Values from experiment

When Mn3Ag0.1Cu0.9N is measured, the magnetic order is ferromagnetic.
Researchers measured CoCl2(H2O)6 and found that its magnetic order is antiferromagnetic.